Table 8. Bandgap of some solids
Material	E_g (eV)
HfOsP	0
BaOs4Sb12	0